Experimental results

CaCuP2O7 (ceramic, microwave frequency) by measurement -> static permittivity 7.33
SiC (α, hexagonal, at 1 MHz) by measurement -> static permittivity 10.2
SiO2 (amorphous, silica) by measurement -> static permittivity 3.85
Sr(Ga0.5Ta0.5)O3 (ceramic, at microwave frequency) by measurement -> static permittivity 27
Sr(NO3)2 (cubic) by measurement -> static permittivity 5.3
SrF2 by measurement -> static permittivity 6.48
I2 (50 kHz to 10 MHz, along a, 298 K) by measurement -> static permittivity 6
PbSO4 (anglesite, along c) by measurement -> static permittivity 27.3
PbTiO3 (ceramic, perovskite, practical ceramic, possibly modified) by measurement -> static permittivity 190
BaTiO3 (P4mm, tetragonal, constant stress, [111]-poled engineered domains, 12 um domain size, along [111]) by measurement -> static permittivity 1921
Al2O3 (at 60 Hz) by measurement -> static permittivity 8.5
ZrO2 (ceramic) by measurement -> static permittivity 18
Si (microwave substrate) by measurement -> static permittivity 12
KBr by measurement -> static permittivity 4.8762
Pb0.988(Ti0.48Zr0.52)0.976Nb0.024O3 (ceramic, tetragonal perovskite, clamped, perpendicular to poling axis) by measurement -> static permittivity 916
ZnS (at 300 kHz, 298 K) by measurement -> static permittivity 7.75